By experiment, one obtains for NaAlSi3O8 (albite, congruent) a melting point of 1120 °C. Measurements on B4C (approximate) yield a melting point of 2450 °C. Measurements on Al6Si2O13 (Pbam, mullite) yield a melting point of 1840 °C. Measurements on ZrO2 yield a melting point of 2700 °C. By experiment, one obtains for Nb3Ge (Pm-3n, A15 (Cr3Si type), incongruent, peritectic) a melting point of 1900 °C. Measurements on Be yield a melting point of 1280 °C. By experiment, one obtains for PdSb a melting point of 805 °C. By experiment, one obtains for BiF3 a melting point of 725 °C.